Values from experiment

Experiment gives Fe2O3 (R-3c, polycrystal, hematite, adiabatic modulus, 298 K) a pressure derivative of the bulk modulus of 4.53. Experiment gives ZrO2 a pressure derivative of the bulk modulus of 6.9. Experiment gives NH4I (B1, low-pressure phase) a pressure derivative of the bulk modulus of 6.5. Experiment gives NaCN (γ) a pressure derivative of the bulk modulus of 5.84. Experiments find that Mg3Al2Si3O12 (pyrope garnet, isothermal) has a pressure derivative of the bulk modulus of 4.8. Experiments find that LiI (Fm-3m, NaCl structure, adiabatic, dB_S/dP, 298 K) has a pressure derivative of the bulk modulus of 5.79. Experiments find that Fe3N1.08 (ε) has a pressure derivative of the bulk modulus of 5.7. Experiment gives SiO2 (quartz) a pressure derivative of the bulk modulus of 5.4. Experiments find that LiI has a pressure derivative of the bulk modulus of 4.32. Experiment gives Cu (298 K) a pressure derivative of the bulk modulus of 5.33. Experiments find that NaCl (298 K) has a pressure derivative of the bulk modulus of 5.64. Experiment gives Ni (isothermal) a pressure derivative of the bulk modulus of 4. Experiment gives Mg2SiO4 (forsterite (α), adiabatic, 298 K) a pressure derivative of the bulk modulus of 4.2. Experiments find that UO2 (Fm-3m, uraninite, adiabatic) has a pressure derivative of the bulk modulus of 4.69. Experiment gives Cu2O (Pn-3m, cuprite, 298 K) a pressure derivative of the bulk modulus of 5.7. Experiment gives NaCl a pressure derivative of the bulk modulus of 6. Experiment gives Kr (solid, 110 K) a pressure derivative of the bulk modulus of 7.6. Experiment gives CsCl a pressure derivative of the bulk modulus of 5.98. Experiments find that (Mg0.91Fe0.09)2SiO4 (Fd-3m, ringwoodite, adiabatic modulus, 298 K) has a pressure derivative of the bulk modulus of 4.1. Experiments find that TeO2 (orthorhombic) has a pressure derivative of the bulk modulus of 4.3. Experiments find that Au (Fm-3m, polycrystal, fcc) has a pressure derivative of the bulk modulus of 6.3. Experiment gives CuMoO4 (P-1, powder, α, third-order Birch-Murnaghan fit) a pressure derivative of the bulk modulus of 5.1. Experiments find that GaAs (4-coordinated) has a pressure derivative of the bulk modulus of 4.5. Experiment gives Mg2SiO4 (polycrystal, wadsleyite, adiabatic, hydrous with 0.73 wt% H2O, 300 K) a pressure derivative of the bulk modulus of 4.84.